{"formula": "GaSb (for Te, 673 to 923 K)", "source": "lab-measured", "diffusion prefactor D0 [cm²/s]": 0.00038}
{"formula": "CdS (for Te, 973 to 1273 K)", "source": "lab-measured", "diffusion prefactor D0 [cm²/s]": 1.3e-07}
{"formula": "Cu (for Sb, 873 to 1273 K)", "source": "lab-measured", "diffusion prefactor D0 [cm²/s]": 0.34}
{"formula": "Mo0.01Ti0.99 (β, interdiffusion, for Mo, 1211 to 1521 K)", "source": "lab-measured", "diffusion prefactor D0 [cm²/s]": 1e-05}
{"formula": "Sb (polycrystal, for Sb, 746 to 856 K)", "source": "lab-measured", "diffusion prefactor D0 [cm²/s]": 1.05}
{"formula": "Fe (Fm-3m, fcc, for H)", "source": "lab-measured", "diffusion prefactor D0 [cm²/s]": 0.0063}
{"formula": "InAs (for P, 920 to 1170 K)", "source": "lab-measured", "diffusion prefactor D0 [cm²/s]": 130}
{"formula": "Nb (dilute limit, above 250 K, for H)", "source": "lab-measured", "diffusion prefactor D0 [cm²/s]": 0.0005}
{"formula": "Zr (for W, 1173 to 1523 K)", "source": "lab-measured", "diffusion prefactor D0 [cm²/s]": 0.41}
{"formula": "Si0.8Ge0.2 (film, relaxed, for As, 1155 to 1393 K)", "source": "lab-measured", "diffusion prefactor D0 [cm²/s]": 30}
{"formula": "Zr (β, for N, 1173 to 1873 K)", "source": "lab-measured", "diffusion prefactor D0 [cm²/s]": 0.015}
{"formula": "S (above 373 K, for S)", "source": "lab-measured", "diffusion prefactor D0 [cm²/s]": 2.8e+13}
{"formula": "Si (Fd-3m, diamond, for Si)", "source": "lab-measured", "diffusion prefactor D0 [cm²/s]": 1460}
{"formula": "Mo0.08Ni0.92 (polycrystal, for Ni, 1272 to 1673 K)", "source": "lab-measured", "diffusion prefactor D0 [cm²/s]": 2.55}
{"formula": "LiNbO3 (MgO source, for Mg)", "source": "lab-measured", "diffusion prefactor D0 [cm²/s]": 1.7e-06}
{"formula": "InAs (for Ge)", "source": "lab-measured", "diffusion prefactor D0 [cm²/s]": 3.74e-06}
{"formula": "Te (polycrystal, for Tl, 633 to 703 K)", "source": "lab-measured", "diffusion prefactor D0 [cm²/s]": 320}
{"formula": "CaO (for Ca, 1273 to 1673 K)", "source": "lab-measured", "diffusion prefactor D0 [cm²/s]": 8.8e-08}
{"formula": "SiO2 (amorphous, with activation energy 0.8 eV, for Au)", "source": "lab-measured", "diffusion prefactor D0 [cm²/s]": 8.2e-10}
{"formula": "Ti0.903Mn0.097 (for Ti)", "source": "lab-measured", "diffusion prefactor D0 [cm²/s]": 0.019}
{"formula": "Al (polycrystal, for Zn, 673 to 923 K)", "source": "lab-measured", "diffusion prefactor D0 [cm²/s]": 1.1}
{"formula": "Si (intrinsic diffusion, average of several experimental sources, for As)", "source": "lab-measured", "diffusion prefactor D0 [cm²/s]": 31.65}
{"formula": "SiO2 (amorphous, film, outdiffusion from phosphosilicate glass, Ar, above solid solubility, for P, 1373 to 1523 K)", "source": "lab-measured", "diffusion prefactor D0 [cm²/s]": 7.23}
{"formula": "PbS (Ag-doped, p-type, for Ni, 473 to 773 K)", "source": "lab-measured", "diffusion prefactor D0 [cm²/s]": 17.8}
{"formula": "U (polycrystal, γ, for Zr, 1073 to 1273 K)", "source": "lab-measured", "diffusion prefactor D0 [cm²/s]": 0.00039}
{"formula": "Ti (polycrystal, β, lower-energy term of two, for P, 1223 to 1873 K)", "source": "lab-measured", "diffusion prefactor D0 [cm²/s]": 0.00362}
{"formula": "Fe (Fm-3m, γ, A1, for Fe)", "source": "lab-measured", "diffusion prefactor D0 [cm²/s]": 0.2}
{"formula": "Au0.49Zn0.51 (β', ordered, for Au, 701 to 923 K)", "source": "lab-measured", "diffusion prefactor D0 [cm²/s]": 0.016}
{"formula": "V (Im-3m, bcc, for C)", "source": "lab-measured", "diffusion prefactor D0 [cm²/s]": 0.0088}
{"formula": "Si (for Bi, 1300 to 1600 K)", "source": "lab-measured", "diffusion prefactor D0 [cm²/s]": 1000}
{"formula": "Ag0.905Al0.095 (tracer diffusion in homogeneous alloy; percentages taken as atomic, for Ag, 973 to 1073 K)", "source": "lab-measured", "diffusion prefactor D0 [cm²/s]": 0.83}
{"formula": "NiCr2O4 (polycrystal, for O, 1473 to 1823 K)", "source": "lab-measured", "diffusion prefactor D0 [cm²/s]": 0.017}